compound	formation enthalpy (lab-measured) [kJ/mol]
NH4Br (cubic, 298 K)	-270.3
UTeO5 (298.15 K)	-1603.1